Measured properties

compound	cohesive energy (measured) [kcal/mol]
Mn (heat of atomization at 298 K, 298 K)	66.7
Os (enthalpy of formation of gaseous atoms at 298 K, 298 K)	188
Mo (300 K)	157
CsBr (experimental atomization energy per formula unit)	139.7
Al (heat of atomisation)	77.5
Be (atomisation enthalpy at 300 K, 300 K)	78
Rh (heat of atomization at 298 K, 298 K)	133
C	171.3
Al (sublimation enthalpy at 298 K, 298 K)	75
Rh (heat of atomization, 300 K)	133
Au (energy of vaporization)	88.8
Al (fcc, sublimation enthalpy to monatomic gas, 298.15 K)	78.8
Ca (heat of sublimation at 25 C, 298 K)	42
NaF	181.9
Nd (dhcp, heat of sublimation at 25 C, 298 K)	78.3
C (standard enthalpy of formation of gaseous atoms)	171.3
LiOH (atomization enthalpy at 298.15 K, 298.15 K)	266.48
Sn (heat of formation of monatomic gas)	72
Cs (Im-3m, bcc, atomization enthalpy at 298 K, 298 K)	19
Mo (sublimation energy)	155
Ru (298 K)	160
Se (enthalpy of atomisation at 298 K, 298 K)	54.3
Bi (sublimation enthalpy at 25 C to monatomic gas, 298 K)	49.5
Pb (298 K)	48